Values from experiment

compound, source, magnetic order
"Fe3Si4O10(OH)2 (minnesotaite, 2:1 layer silicate)", measured, antiferromagnetic
"ErSb (Fm-3m, type II, moments perpendicular to k)", measured, antiferromagnetic
Ni3Fe (awaruite), measured, ferromagnetic
Fe2O3 (γ (spinel)), measured, ferrimagnetic
NdBa2Cu3O6 (Nd sublattice), measured, antiferromagnetic
"La2CuO4 (undoped, insulating)", measured, antiferromagnetic
"Fe1.29Cr1.42Ti0.29O4 (Fd-3m, spinel)", measured, ferrimagnetic
Cr0.9994Al0.0006, measured, antiferromagnetic